Laboratory data

[measured] Mg (P63/mmc, hcp): elastic constant C13 = 21.8 GPa
[measured] Zr (298 K): elastic constant C13 = 65.3 GPa
[measured] TeO2 (paratellurite): elastic constant C13 = 23.9 GPa
[measured] Zr (hexagonal, 298 K): elastic constant C13 = 65 GPa
[measured] Al2O3 (corundum, 298 K): elastic constant C13 = 116 GPa
[measured] Er (P63/mmc, hcp, adiabatic, 298 K): elastic constant C13 = 22.7 GPa
[measured] AgI (β (hexagonal), constant electric field, 298 K): elastic constant C13 = 19.6 GPa
[measured] U: elastic constant C13 = 22 GPa
[measured] Al5SiO9.5 (mullite, 298 K): elastic constant C13 = 99.2 GPa
[measured] Li2B4O7 (298 K): elastic constant C13 = 29.7 GPa
[measured] Mg: elastic constant C13 = 21.6 GPa
[measured] Co (hexagonal, 298 K): elastic constant C13 = 102.7 GPa